{"formula": "CuCl (4-coordinated, for Cu-Cl)", "source": "measured", "bond length [Å]": 2.4}
{"formula": "YBa2Cu3O7 (123, orthorhombic, Cu-O chain bond, for Cu-O, along b)", "source": "measured", "bond length [Å]": 1.9}
{"formula": "La5Si2BO13 (P63/m, apatite, La(2)-O(4), shortest La-O bond, for La-O)", "source": "measured", "bond length [Å]": 2.3}
{"formula": "RbMnCl3(H2O)2 (P-1, β, for Mn-O)", "source": "measured", "bond length [Å]": 2.2}
{"formula": "La1.7Bi0.3CoMnO6 (double perovskite, mean over mixed Mn/Co site octahedron, for Mn-O, 298 K)", "source": "measured", "bond length [Å]": 2}
{"formula": "NH4I (rock-salt, distance between ammonium and halide ion centres, for NH4-I)", "source": "measured", "bond length [Å]": 3.6}
{"formula": "Sr (Fm-3m, α, ccp, for Sr-Sr, 298 K)", "source": "measured", "bond length [Å]": 4.3}
{"formula": "I (for I-I)", "source": "measured", "bond length [Å]": 2.7}
{"formula": "Cu(SeO2OH)2 (P21/c, shortest Cu-O, to O(2), for Cu-O)", "source": "measured", "bond length [Å]": 2}
{"formula": "(NH4)3F(MoO(O2)F4) (Pbca, terminal oxo oxygen, shortest Mo-O, for Mo-O)", "source": "measured", "bond length [Å]": 1.7}
{"formula": "CaAl2Si2O8 (anorthite, mean of four bonds, tetrahedral Al site mz00, for Al-O)", "source": "measured", "bond length [Å]": 1.7}
{"formula": "Tl2Ba2CaCu2O8 (2212, to O2 site; Tl displaced, partly Cu-substituted, for Tl-O, 296 K)", "source": "measured", "bond length [Å]": 2}
{"formula": "S3N2Cl2 (P21, N1-S2 bond in ring cation, for S-N)", "source": "measured", "bond length [Å]": 1.6}
{"formula": "Y (for Y-Y)", "source": "measured", "bond length [Å]": 3.6}
{"formula": "Cu60Zr40 (amorphous, shorter of two subshells, for Cu-Zr)", "source": "measured", "bond length [Å]": 2.7}
{"formula": "NaHAs2O6 (octahedral As, bridging O, axial, for As-O)", "source": "measured", "bond length [Å]": 1.9}
{"formula": "Cu4Bi4S9 (for S-S)", "source": "measured", "bond length [Å]": 2.1}
{"formula": "Na0.21Nb6Cl10.5O3 (mean, inner O ligand, for Nb-O)", "source": "measured", "bond length [Å]": 2}
{"formula": "Bi (rhombohedral, arsenic type, for Bi-Bi)", "source": "measured", "bond length [Å]": 3.1}
{"formula": "Al2Au (Fm-3m, fluorite type, for Au-Al)", "source": "measured", "bond length [Å]": 2.6}
{"formula": "V2O5 (Pmmn, orthorhombic, ladder oxygen O_III, longer bond, for V-O)", "source": "measured", "bond length [Å]": 2}
{"formula": "CsBi2 (Fd-3m, MgCu2 type, for Cs-Bi)", "source": "measured", "bond length [Å]": 4}
{"formula": "Tc (P63/mmc, A3 (hcp), shorter of two near-neighbour distances, for Tc-Tc, 298 K)", "source": "measured", "bond length [Å]": 2.7}
{"formula": "MnCl2 (R-3m, CdCl2 type, for Mn-Cl)", "source": "measured", "bond length [Å]": 2.6}